Measurements on CuGaSe2 (3e+17 carriers per cm³, as-grown by iodine transport, Hall, 298 K) yield a hole mobility of 60 cm²/(V s).
By experiment, one obtains for Cu2ZnSnS4 (film, 7e+16 carriers per cm³, p-type, Cu/(Zn+Sn) = 0.83, Zn/Sn = 1.15) a hole mobility of 13 cm²/(V s).
Measurements on ZnSe (highest reported, 300 K) yield a hole mobility of 100 cm²/(V s).
Measurements on GaP (F-43m, zincblende, 77 K) yield a hole mobility of 2000 cm²/(V s).
By experiment, one obtains for ZnS (F-43m, zincblende, 300 K) a hole mobility of 40 cm²/(V s).
By experiment, one obtains for Te (intrinsic range, 358 K) a hole mobility of 700 cm²/(V s).
By experiment, one obtains for CdCr2Se4 (Fd-3m, spinel, approximate, 300 K) a hole mobility of 30 cm²/(V s).
Measurements on CdTe (highest experimental value, Hall, 300 K) yield a hole mobility of 80 cm²/(V s).
Measurements on PbTe (Fm-3m, NaCl type) yield a hole mobility of 1100 cm²/(V s).
Measurements on ZnCr2Se4 (Fd-3m, 3.9e+16 carriers per cm³, spinel, undoped, not annealed, Hall, 298 K) yield a hole mobility of 4 cm²/(V s).
Measurements on GaN (hexagonal, 300 K) yield a hole mobility of 10 cm²/(V s).
By experiment, one obtains for ZnS (300 K) a hole mobility of 10 cm²/(V s).